Reported measurements

Task: give the experimental result for Th (at normal volume (V/V0 = 1)).
Answer: Grüneisen parameter 1.12

Q: What Grüneisen parameter has been measured for Na?
A: 1.31.

Q: What Grüneisen parameter has been measured for N2 (Pa-3, α, 35 K)?
A: 2.83.

Q: What Grüneisen parameter has been measured for Pb?
A: 2.8.

Task: give the experimental result for Sb.
Answer: Grüneisen parameter 0.6

Q: What Grüneisen parameter has been measured for Na (bcc, from expansion, compressibility and heat capacity, 298 K)?
A: 1.25.

Q: What Grüneisen parameter has been measured for NaCl?
A: 1.62.

Q: What Grüneisen parameter has been measured for Bi4(GeO4)3 (298 K)?
A: 1.18.

Q: What Grüneisen parameter has been measured for N2 (P63/mmc, β, 60 K)?
A: 1.79.

Task: give the experimental result for MgAl2O4 (1000 K).
Answer: Grüneisen parameter 1.28

Q: What Grüneisen parameter has been measured for NaCl (Fm-3m, NaCl structure, thermodynamic, low temperature)?
A: 0.9.

Task: give the experimental result for PbS (from measured expansion, compressibility, heat capacity, 298 K).
Answer: Grüneisen parameter 1.94

Q: What Grüneisen parameter has been measured for RbCl (Fm-3m, NaCl structure, thermodynamic, low temperature)?
A: 0.

Q: What Grüneisen parameter has been measured for KCl?
A: 1.39.

Task: give the experimental result for Cu.
Answer: Grüneisen parameter 2.01

Q: What Grüneisen parameter has been measured for Al2O3 (corundum, 1000 K)?
A: 1.37.

Task: give the experimental result for CsI (CsCl type, 140 K).
Answer: Grüneisen parameter 2.01

Q: What Grüneisen parameter has been measured for Pr?
A: 0.5.

Q: What Grüneisen parameter has been measured for MgF2?
A: 1.22.

Q: What Grüneisen parameter has been measured for LiBr (Fm-3m, NaCl structure, thermodynamic, 298 K)?
A: 1.88.

Q: What Grüneisen parameter has been measured for Be (heat capacity taken from Debye model, 298 K)?
A: 1.28.

Task: give the experimental result for BaF2 (Fm-3m, fluorite, low-temperature limit).
Answer: Grüneisen parameter 0.23

Q: What Grüneisen parameter has been measured for Ag (polycrystal, lattice part, low-temperature limit)?
A: 2.2.

Q: What Grüneisen parameter has been measured for Co?
A: 1.97.